- DyBaSrCu3O6.96 (orthorhombic): superconducting temperature (experimental) 79 K
- Rh3Y7 (Fe3Th7 type): superconducting temperature (experimental) 0.32 K
- NbN0.7C0.3 (Fm-3m, NaCl type): superconducting temperature (experimental) 18 K
- YNi1.94Co0.06B2C: superconducting temperature (experimental) 12 K
- Hg0.8Tl0.2Ba2Ca3Cu4O10.778 (ceramic, onset, oxygen annealed): superconducting temperature (experimental) 108 K
- Tl2Ba2Ca2Cu3O10 (ceramic, Tl-2223, onset, approximate): superconducting temperature (experimental) 119 K
- Tc (hcp): superconducting temperature (experimental) 8.2 K
- CeCu2Si2 (approximate, from resistivity and susceptibility): superconducting temperature (experimental) 0.5 K
- Ag5Pb2O6 (diamagnetic onset, superconductivity probable, cluster of crystals): superconducting temperature (experimental) 0.048 K
- Mo (crystalline element): superconducting temperature (experimental) 0.92 K
- NbRh (Pmma, B19): superconducting temperature (experimental) 3 K
- HgBa2Ca2Cu3O8 (Hg-1223, optimally doped): superconducting temperature (experimental) 135 K